Experimental results

SiC (F-43m, 3C) | experimental | breakdown field 2.12 MV/cm
Al2O3 (ceramic, substrate ceramic, 0.1-0.5 mm thick) | experimental | breakdown field 0.3 MV/cm
Al2O3 (film, evaporated film, 1.5 um thick) | experimental | breakdown field 0.3 MV/cm
SiO2 (amorphous, film, average catastrophic breakdown, RTCVD from SiH4 and N2O) | experimental | breakdown field 13 MV/cm